{"formula": "Fe0.7Mn0.3PO4 (Pnma, η (heterosite))", "source": "experimental", "Néel temperature [K]": 97}
{"formula": "Ca2MnWO6", "source": "experimental", "Néel temperature [K]": 16}
{"formula": "RbFeCl3(H2O)2 (3D ordering of antiferromagnetic chain compound)", "source": "experimental", "Néel temperature [K]": 12}
{"formula": "PuPt (Cmcm, CrB type, ferromagnetic below 19 K)", "source": "experimental", "Néel temperature [K]": 44}
{"formula": "SmFeAsO (ordering of Sm spins only, approximate; Fe spins order at higher temperature, for Sm)", "source": "experimental", "Néel temperature [K]": 5}
{"formula": "NiCl2 (CdCl2 type)", "source": "experimental", "Néel temperature [K]": 52.35}
{"formula": "TbMn2O5 (Mn sublattice ordering)", "source": "experimental", "Néel temperature [K]": 43}
{"formula": "MnCrO4", "source": "experimental", "Néel temperature [K]": 42}
{"formula": "MnCl2 (complex magnetic order)", "source": "experimental", "Néel temperature [K]": 2}
{"formula": "Sm3Ga5O12 (Ia-3d, garnet, first of two samples)", "source": "experimental", "Néel temperature [K]": 0.966}
{"formula": "BaMnF4 (approximate)", "source": "experimental", "Néel temperature [K]": 25}
{"formula": "CsMn0.965Co0.035Cl3(H2O)2", "source": "experimental", "Néel temperature [K]": 4.8}
{"formula": "HoMn0.8Cr0.2O3 (Pnma, orthorhombic GdFeO3 type, lower of two Néel temperatures (Mn/Cr and Ho moments order separately))", "source": "experimental", "Néel temperature [K]": 13}
{"formula": "Ba2CoReO6 (perovskite)", "source": "experimental", "Néel temperature [K]": 40}
{"formula": "KFeF3 (perovskite)", "source": "experimental", "Néel temperature [K]": 115}
{"formula": "Pb2Sr2TbCu3O8 (powder, Tb ordering, nonsuperconducting sample)", "source": "experimental", "Néel temperature [K]": 5.3}
{"formula": "PrCo2Si2 (tetragonal)", "source": "experimental", "Néel temperature [K]": 30}
{"formula": "YCrO3", "source": "experimental", "Néel temperature [K]": 142}
{"formula": "Cr2O3 (R-3c, corundum)", "source": "experimental", "Néel temperature [K]": 308}
{"formula": "FeTe (coincides with first-order structural transition)", "source": "experimental", "Néel temperature [K]": 70}
{"formula": "Er (c-axis moment oscillation below this temperature)", "source": "experimental", "Néel temperature [K]": 80}
{"formula": "YbAlO3", "source": "experimental", "Néel temperature [K]": 0.8}
{"formula": "PrBa2Cu3O7 (Pr sublattice ordering)", "source": "experimental", "Néel temperature [K]": 17.5}
{"formula": "Ca2RuO4", "source": "experimental", "Néel temperature [K]": 110}